Reported measurements

[experimental] MnF2 (P42/mnm, rutile): density = 3.93 g/cm³
[experimental] Ca (α, extruded wire, 723 K): density = 1.48 g/cm³
[experimental] H2O (Fd-3m, ice Ic, 98 K): density = 0.92 g/cm³
[experimental] Nd0.33TaO3 (perovskite, from unit-cell volume): density = 7.729 g/cm³
[experimental] SiO2 (moganite): density = 2.52 g/cm³
[experimental] Li2In2SiS6 (monoclinic, calculated from X-ray cell): density = 3.203 g/cm³
[experimental] Ag8SiTe6 (directly measured, not X-ray, 298 K): density = 7.23 g/cm³
[experimental] KAlSi3O8 (orthoclase, natural mineral, given as specific gravity): density = 2.56 g/cm³
[experimental] Na2HPO4(H2O)12 (monoclinic): density = 1.52 g/cm³
[experimental] ThO2 (given as specific gravity): density = 10.03 g/cm³
[experimental] Ni (printed as specific gravity): density = 8.902 g/cm³
[experimental] Cd (hcp, 298 K): density = 8.6 g/cm³
[experimental] InSeBr (R-3m, CdCl2 type, experimental density, not X-ray): density = 5.11 g/cm³
[experimental] Ag (polycrystal, rod): density = 10.53 g/cm³
[experimental] CsTbSiS4 (orthorhombic, X-ray density): density = 3.966 g/cm³
[experimental] Cu3SbS4 (I-42m, famatinite, calculated from X-ray cell): density = 4.66 g/cm³
[experimental] CsClO4 (277 K): density = 3.317 g/cm³
[experimental] Nb2O5: density = 4.47 g/cm³
[experimental] MoI2 (298 K): density = 5.28 g/cm³
[experimental] Cu5FeS4 (metastable bornite, cubic, 298 K): density = 5.091 g/cm³
[experimental] TiO2 (Pbca, brookite): density = 4.17 g/cm³
[experimental] LiSi10Al2ON15 (P31c, α'-sialon (α-Si3N4 type), observed density): density = 3.12 g/cm³
[experimental] SiO2 (low quartz, theoretical (X-ray) density): density = 2.65 g/cm³
[experimental] MoO2Cl2 (290 K): density = 3.31 g/cm³
[experimental] Be (hexagonal, 300 K): density = 1.8477 g/cm³
[experimental] Os (specific gravity relative to water): density = 22.5 g/cm³
[experimental] Sr2SiO4: density = 4.506 g/cm³
[experimental] AlN (ceramic, typical sintered substrate with sintering additives): density = 3.3 g/cm³
[experimental] Mg3Sb2 (P-3m1, α, calculated from X-ray cell): density = 4.01 g/cm³
[experimental] MgCO3(H2O)5 (lansfordite, monoclinic): density = 1.73 g/cm³
[experimental] Sr2RhH5 (Fm-3m, fluorite-type metal lattice): density = 4.2 g/cm³
[experimental] Bi2O3 (from fused basic nitrate): density = 9.044 g/cm³